Laboratory data

composition, source, elastic constant C12 [GPa]
"Gd3Ga5O12 (Ia-3d, garnet, sample labelled [100], 293 K)", experimental, 114.9
"RbBr (fcc, isothermal, converted from adiabatic, 300 K)", experimental, 4.36
Be (hcp), experimental, 26.7
"KCl (Fm-3m, NaCl type, 298 K)", experimental, 7.11
LiF (cubic), experimental, 47.7
Mo, experimental, 179
"FeSO4(H2O)7 (monoclinic, unique axis along z)", experimental, 17.4
RbF (295 K), experimental, 14
Sn (cubic), experimental, 29
NaF (300 K), experimental, 24.59
"C (Fd-3m, diamond, adiabatic, 298 K)", experimental, 125
Mg2SiO4 (wadsleyite (β)), experimental, 65.59
Hg5In2Te8 (77 K), experimental, 33.3
Al72Pd19.5Mn8.5 (quasicrystal), experimental, 72.4
Ni (298 K), experimental, 153
"KH2PO4 (tetragonal, 298 K)", experimental, -6.3
BaO (293 K), experimental, 48.1
"Mg (hexagonal, adiabatic, 298 K)", experimental, 25.6
"Mg1.8Fe0.2SiO4 (olivine, 700 K)", experimental, 65
"Cd (P63/mmc, hcp, adiabatic, 300 K)", experimental, 39.5
"Bi (R-3m, α-As type)", experimental, 24.5
SiO2 (quartz), experimental, 6.7
Rb (80 K), experimental, 2.44
Cr (293 K), experimental, 67.8